Q: What shear modulus has been measured for CoO (polycrystal, cubic, isotropic average from single-crystal data, 293 K)?
A: 70 GPa.

Task: give the experimental result for Zn (P63/mmc, A3).
Answer: shear modulus 41.9 GPa

Task: give the experimental result for Pb (polycrystal, approximate, 293 K).
Answer: shear modulus 5.59 GPa

Task: give the experimental result for Ge (quasi-isotropic, 298 K).
Answer: shear modulus 53.82 GPa

Q: What shear modulus has been measured for Mg (minimum over directions, in the basal plane)?
A: 16.7 GPa.

Q: What shear modulus has been measured for Cd (torsion modulus, rod axis along given direction, along 30 deg from c)?
A: 18.04 GPa.

Q: What shear modulus has been measured for SiO2 (amorphous, 298 K)?
A: 32.1 GPa.

Task: give the experimental result for Ti2AlN (211 MAX phase).
Answer: shear modulus 112 GPa